V (at 2000 nm, bulk sample) | measured | extinction coefficient 6.43
InAs (at 619.9 nm) | measured | extinction coefficient 0.634
Hf (at 633 nm, in the basal plane) | measured | extinction coefficient 3.2
In0.53Ga0.47As (film, at 1500 nm) | measured | extinction coefficient 0.123
GaAs (at 633 nm) | measured | extinction coefficient 0.196
Al2O3 (R-3c, at 10990 nm, corundum, in the basal plane, 298 K) | measured | extinction coefficient 0.224
TiO2 (at 10600 nm) | measured | extinction coefficient 0.063
Nb (at 472 nm, bulk sample) | measured | extinction coefficient 2.26
Au (film, at 1611 nm) | measured | extinction coefficient 11.21
Cr (at 633 nm) | measured | extinction coefficient 4.36
InSb (at 590.4 nm) | measured | extinction coefficient 1.77
Au (at 459.2 nm) | measured | extinction coefficient 1.846